Reported measurements

[experimental] CeTl (Pm-3m, CsCl type): Néel temperature = 25.5 K
[experimental] NdBa2Cu3O6.1 (Cu sublattice ordering): Néel temperature = 385 K
[experimental] GdAlO3: Néel temperature = 3.88 K
[experimental] CuCrO2 (delafossite): Néel temperature = 25 K
[experimental] DyMn2O5 (Pbam, onset of incommensurate Mn order): Néel temperature = 43 K
[experimental] FeF2: Néel temperature = 78.12 K
[experimental] YBa2Cu2.7Fe0.3O6.42 (powder): Néel temperature = 440 K
[experimental] Cr0.886Ru0.114: Néel temperature = 392 K
[experimental] CeRh2Ge2: Néel temperature = 15 K
[experimental] Gd0.5Sc0.5: Néel temperature = 103 K
[experimental] BaMnF4 (BaMnF4 type): Néel temperature = 25 K
[experimental] TbPO4 (I41/amd, zircon, approximate value): Néel temperature = 2.2 K